{"formula": "SiC (α, wurtzite)", "source": "experimental", "static permittivity": 10}
{"formula": "Al2O3 (ceramic, alumina substrate)", "source": "experimental", "static permittivity": 10}
{"formula": "Pb0.99Ca0.006Nb1.98Ti0.01O5.986 (ceramic, orthorhombic tungsten bronze, doped with 0.2 wt% CeO2, poled, at 1 kHz, constant stress, along poling direction, 298 K)", "source": "experimental", "static permittivity": 250}
{"formula": "Si (previously published value)", "source": "experimental", "static permittivity": 12}
{"formula": "BeO (ceramic, substrate ceramic, sp gr 2.88)", "source": "experimental", "static permittivity": 6.4}
{"formula": "Na2CO3(H2O)10 (powder, at 63 MHz, powder value converted to compact solid, 291 K)", "source": "experimental", "static permittivity": 5.3}
{"formula": "Be3Al2Si6O18 (beryl, at about 100 Hz, along c)", "source": "experimental", "static permittivity": 6.3}
{"formula": "Ba5.25Nd8.5Ti18O54 (ceramic, at microwave frequencies)", "source": "experimental", "static permittivity": 94}
{"formula": "Sr3Ti2O7 (Ruddlesden-Popper, at microwave frequency)", "source": "experimental", "static permittivity": 58}
{"formula": "Al2O3 (at 1 THz)", "source": "experimental", "static permittivity": 9.3}
{"formula": "LiNbO3 (point group 3m, along c)", "source": "experimental", "static permittivity": 30}
{"formula": "Pb0.85Ca0.15TiO3 (ceramic, poled at 6 kV/mm, along poling axis, constant stress)", "source": "experimental", "static permittivity": 135}